Laboratory data

| formula | unit cell, measured |
|---|---|
| Ni(ClO4)2 (R-3m, CdCl2 type) | a = 4.76 Å, c = 21.9 Å |
| CrBr3 (R-3, BiI3 type) | c = 18.2 Å |
| Cr3Ga (Pm-3n, A15) | a = 4.65 Å |
| CuTe (vulcanite) | c = 6.94 Å |
| Fe3P (I-4, tetragonal) | a = 9.1 Å, c = 4.45 Å |
| BiF3 (cubic) | a = 5.853 Å |
| Sr(Ca0.5U0.5)O3 (orthorhombic) | a = 6.06 Å, b = 8.46 Å, c = 5.93 Å |
| NbBr5 (monoclinic) | a = 19.2 Å, b = 18.6 Å, c = 6 Å |
| Mn5Si3 | a = 6.912 Å, c = 4.812 Å |
| Mo3Ir (Pm-3n, A15) | a = 4.97 Å |
| HBO2 (orthorhombic α, Pbnm setting, 143 K) | a = 8.019 Å, b = 9.703 Å, c = 6.13 Å |
| Ag (fcc, derived from recommended density, 300 K) | a = 4.09 Å |